Laboratory data

Task: give the experimental result for BAs (F-43m, zincblende).
Answer: Young's modulus 388 GPa